compound, source, unit cell
"NiSO3(H2O)6 (P4/nbm, tetragonal)", experimental, "a = 8.78 Å, c = 11.65 Å"
LaNi5H3 (P6/mmm), experimental, "a = 5.3 Å, c = 4.07 Å"
"Al65Ti25V10 (P4/mmm, polycrystal, L1_0)", experimental, "a = 3.92 Å, c = 4.08 Å"
CaSrSi4 (P-3m1), experimental, "a = 3.91 Å, c = 5.15 Å"
"Ni0.6Cu0.4Al (Pm-3m, polycrystal, B2 (CsCl type), melt-spun ribbon)", experimental, a = 2.91 Å
Sc6Cu8Si8 (orthorhombic), experimental, "a = 13.1 Å, b = 6.42 Å, c = 3.94 Å"
"K2FeF5 (orthorhombic, Pn2_1a)", experimental, "a = 20.39 Å, b = 7.4 Å, c = 12.84 Å"
Yb0.5Eu0.5Fe2O4 (R-3m), experimental, "a = 3.49 Å, c = 24.92 Å"
RbVP2O7 (NaFeP2O7 (I) type), experimental, "a = 7.51 Å, b = 10.04 Å, c = 8.25 Å"
NaFeBP2O8(H2O)3 (hexagonal), experimental, a = 9.47 Å
"Cu0.92Ti2S4 (Fd-3m, spinel)", experimental, a = 9.98 Å
"CdS (film, hexagonal (α-CdS), chemical bath deposited, CdCl2 treated)", experimental, "a = 4.14 Å, c = 6.72 Å"
"CaV2O4 (CaFe2O4 type, Pbnm setting)", experimental, "a = 10.66 Å, b = 9.2 Å, c = 3.01 Å"
"N2 (P63/mmc, β)", experimental, "a = 4.03 Å, c = 6.57 Å"
"NbCo2 (P63/mmc, C36)", experimental, "a = 4.74 Å, c = 15.46 Å"
YP5O14 (type II), experimental, "a = 12.87 Å, b = 12.76 Å, c = 12.43 Å"